Values from experiment

Task: give the experimental result for GaN (P63mc, 1e+19 carriers per cm³, wurtzite, approximate, doping about 1e19 cm-3, 300 K).
Answer: electron mobility 180 cm²/(V s)

Q: What electron mobility has been measured for Sn (α)?
A: 3000 cm²/(V s).

Q: What electron mobility has been measured for ZnO (film, hexagonal, undoped, n-type, spray-pyrolysed polycrystalline film, Hall, 298 K)?
A: 28.87 cm²/(V s).

Task: give the experimental result for Ba8.02Ga10.1Al5.67Sn30.2 (I-43m, 4.6e+19 carriers per cm³, type-VIII clathrate, n-type, Hall, 300 K).
Answer: electron mobility 40.3 cm²/(V s)

Task: give the experimental result for ZnO (film, 6.7e+20 carriers per cm³, Al-doped, n-type, Hall).
Answer: electron mobility 17.6 cm²/(V s)

Task: give the experimental result for Ag (bulk metal, Hall, 298 K).
Answer: electron mobility 56.3 cm²/(V s)

Task: give the experimental result for Mg2Si0.4Sn0.6 (polycrystal, 1.7e+20 carriers per cm³, n-type, Sb-doped x=0.009, Mg 2.14, 298 K).
Answer: electron mobility 56 cm²/(V s)

Task: give the experimental result for ZnO (film, 1.7e+21 carriers per cm³, Al-doped (2% Al2O3 target), 200 nm, RF sputtered at about 150 C, Hall).
Answer: electron mobility 17 cm²/(V s)

Q: What electron mobility has been measured for GaAs (film, 1.9e+15 carriers per cm³, n-type, Ge-doped epitaxial layer, 77 K)?
A: 30000 cm²/(V s).

Task: give the experimental result for PbTe0.847Se0.15I0.003 (Fm-3m, 1.5e+19 carriers per cm³, rock-salt, n-type, iodine-doped, Hall, 298 K).
Answer: electron mobility 123 cm²/(V s)

Q: What electron mobility has been measured for Ga0.47In0.53As (film, 2.5e+15 carriers per cm³, undoped n-type epitaxial layer on InP, nearly lattice matched, Hall, 77 K)?
A: 60000 cm²/(V s).

Q: What electron mobility has been measured for GaP (6e+14 carriers per cm³, undoped, solution-grown, usually compensated, 300 K)?
A: 200 cm²/(V s).

Task: give the experimental result for SnO2 (film, 4.7e+20 carriers per cm³, Sb-doped, spray-pyrolysed polycrystalline film, 330 nm).
Answer: electron mobility 8.1 cm²/(V s)

Q: What electron mobility has been measured for Si (300 K)?
A: 1400 cm²/(V s).

Task: give the experimental result for Al0.24Ga0.76As (film, 1.4e+16 carriers per cm³, not intentionally doped, MOVPE with H2 carrier gas, Hall, 300 K).
Answer: electron mobility 2180 cm²/(V s)

Q: What electron mobility has been measured for GaAs (donor density about 1e16 cm-3)?
A: 6500 cm²/(V s).

Task: give the experimental result for TiO2 (P42/mnm, rutile, Hall, 298 K).
Answer: electron mobility 0.1 cm²/(V s)

Q: What electron mobility has been measured for ZnO (P63mc, film, wurtzite, n-type, undoped, as-grown by MOCVD at 450 C)?
A: 21.4 cm²/(V s).

Task: give the experimental result for C (diamond, approximate, 298 K).
Answer: electron mobility 1800 cm²/(V s)

Q: What electron mobility has been measured for CdGeAs2 (I-42d, 1e+17 carriers per cm³, chalcopyrite)?
A: 900 cm²/(V s).

Task: give the experimental result for AlSb (n-type, Se- or Te-doped, approximate, limited by mixed scattering, 298 K).
Answer: electron mobility 60 cm²/(V s)

Q: What electron mobility has been measured for Si?
A: 1000 cm²/(V s).

Task: give the experimental result for Cd3P2.
Answer: electron mobility 3000 cm²/(V s)

Q: What electron mobility has been measured for Ga2O3 (film, n-type epitaxial film, highest reported, Hall)?
A: 184 cm²/(V s).